According to lab measurements, Cu3(CO3)2(OH)2 (powder, azurite) has a monoclinic angle β of 92 °.
In the laboratory, Se (β-monoclinic) shows a monoclinic angle β of 93 °.
In the laboratory, As2Se3 (monoclinic) shows a monoclinic angle β of 90 °.
According to lab measurements, Ca2Fe0.050Al0.050Si0.90O3.950 (β-Ca2SiO4 type) has a monoclinic angle β of 94 °.
According to lab measurements, Na5AgGe2S7 (monoclinic) has a monoclinic angle β of 104 °.
According to lab measurements, Zn3Fe2(SeO3)6 (monoclinic) has a monoclinic angle β of 96 °.
In the laboratory, FeNH4HP3O10 shows a monoclinic angle β of 112 °.
According to lab measurements, KNa2EuSi8O19(H2O)5 (AV-9) has a monoclinic angle β of 90 °.
In the laboratory, Ca2MgAl2(SiO4)(Si2O7)(OH)2(H2O) (pumpellyite) shows a monoclinic angle β of 97 °.
According to lab measurements, Rb2Be(SO4)2(H2O)2 has a monoclinic angle β of 96 °.
In the laboratory, PaF4 (ZrF4 type) shows a monoclinic angle β of 126 °.
In the laboratory, (NH4)4UF8 shows a monoclinic angle β of 121 °.